Experimental results

When PbSe (for Cu, 366 to 793 K) is measured, the diffusion prefactor D0 is 2e-05 cm²/s.

When GaAs (doubly charged vacancy term, scales as (n/ni)^2, value at n = ni, for Si) is measured, the diffusion prefactor D0 is 0.04 cm²/s.

When Co0.726Ni0.274 (polycrystal, contains 0.1-0.2 Mg, for Ni) is measured, the diffusion prefactor D0 is 1.6 cm²/s.

When ZrH1.54 (for H, 313 to 393 K) is measured, the diffusion prefactor D0 is 6e-05 cm²/s.

When U (for Ni, 1060 to 1312 K) is measured, the diffusion prefactor D0 is 0.000536 cm²/s.

When TiAl (P4/mmm, L1_0, for Ga) is measured, the diffusion prefactor D0 is 0.44 cm²/s.

Researchers measured Pd0.92Y0.08 (for H) and found that its diffusion prefactor D0 is 0.0122 cm²/s.

Researchers measured Co (Fm-3m, fcc, for C) and found that its diffusion prefactor D0 is 0.5 cm²/s.

Researchers measured Th (α, self-diffusion, for Th) and found that its diffusion prefactor D0 is 1.2 cm²/s.

When ZnS (for Zn, 1213 to 1303 K) is measured, the diffusion prefactor D0 is 15000 cm²/s.

Researchers measured Si (interstitial diffusion, for Ni, 1073 to 1573 K) and found that its diffusion prefactor D0 is 0.002 cm²/s.

When Cr0.99Ta0.01 (polycrystal, for C, 1573 to 1773 K) is measured, the diffusion prefactor D0 is 0.005 cm²/s.